When RbHSO4 (eps11, at 100 kHz, 298 K) is measured, the static permittivity is 7.
Researchers measured SrAl0.5Ta0.5O3 (ceramic, microwave frequency) and found that its static permittivity is 12.
When ZrO2 (film, grown by metal-organic decomposition or vacuum evaporation, 298 K) is measured, the static permittivity is 25.
Researchers measured InSb and found that its static permittivity is 18.